Laboratory data

## V2O5
Experimental results
formation enthalpy: -1552.4 kJ/mol

## NH4Cl (solid, 298.15 K)
Experimental results
formation enthalpy: -315.69 kJ/mol

## Cu9Al4 (298 K)
Experimental results
formation enthalpy: -294 kJ/mol

## MnSO4(H2O)7 (monoclinic, 298 K)
Experimental results
formation enthalpy: -3139 kJ/mol